Experimental results

In the laboratory, RuSr2GdCu2O8 (Ru-1212, weak-ferromagnetic ordering of Ru moments, oxygen-annealed) shows a Curie temperature of 131 K.
According to lab measurements, Gd6Fe23 has a Curie temperature of 659 K.
In the laboratory, Ni44Mn31Ga19Co6 (approximate, nominal composition, typical of samples along a rod with varying Mn/Ga ratio) shows a Curie temperature of 435 K.
In the laboratory, Ni2MnGa (composition close to stoichiometric) shows a Curie temperature of 385 K.
According to lab measurements, Nd0.5Ca0.25Sr0.25MnO3 (perovskite, approximate, from magnetization) has a Curie temperature of 150 K.
In the laboratory, Ni41Co9Mn31.5Ga18.5 (Fm-3m, polycrystal, L2_1 austenite) shows a Curie temperature of 468 K.
In the laboratory, Tb0.48Y0.32Sm0.2Fe2 shows a Curie temperature of 640 K.
In the laboratory, Co2MnSi (full-Heusler) shows a Curie temperature of 983 K.